| Compound | Band gap (eV) |
|---|---|
| La4FeSb2S10 | 1.0 |
| FeP2 | 0.37 |